Laboratory data

formula	density (lab-measured) [g/cm³]
Na2PtCl6(H2O)6 (triclinic)	2.5
FNO2 (solid)	1.9
CoCl2(H2O)2 (298 K)	2.5
AgSbTe2 (composition also given as Ag19Sb29Te52)	7.1
Fe2O3 (maghemite)	4.7
Mg(OH)2 (brucite, from specific gravity)	2.4
LiPO3	2.5
MnO2 (P42/mnm, β, polianite, well-formed crystals)	5.2
CoSO4 (β, 298 K)	3.8
Ag6B10S18 (C2/c, calculated from X-ray cell)	2.9
Ca3N2 (α)	2.7
CsCaBr3 (Eu2+-doped)	3.7
Mn2P	6.3
Sr10Al6Sm6Si30O7N54 (orthorhombic, calculated from lattice parameters)	4.3
Pb3(CO3)2(OH)2 (specific gravity of pigment)	6.7
CaZrBAl9O18 (P63, painite)	4